Measured properties

formula & method & Debye temperature [K] \\
\hline
La (α, at 0 K, calorimetric) & experiment & 150 \\
EuS (calorimetric, 21 to 31 K) & experiment & 208 \\
CsFe(SO4)2(H2O)12 (counted per ion, not per atom, elastic) & experiment & 134 \\
KCl (Fm-3m, NaCl structure, low-temperature limit, calorimetric, 0 K) & experiment & 235 \\
Ni67Al25Co8 (Leibfried method, elastic) & experiment & 379 \\
NO (solid, low temperature, not extrapolated to 0 K) & experiment & 119 \\
MgO (fit at T near theta/2, calorimetric) & experiment & 800 \\
SrF2 (Fm-3m, fluorite, Hill average of single-crystal constants, elastic, 300 K) & experiment & 373 \\
Na (for T near half the Debye temperature, calorimetric) & experiment & 150 \\
Zn (P63/mmc, hcp, low-temperature limit (0 K), calorimetric) & experiment & 327 \\
ZnS & experiment & 315 \\
UO2 (Fm-3m, fluorite, Hill average of measured single-crystal constants, elastic, 296 K) & experiment & 385 \\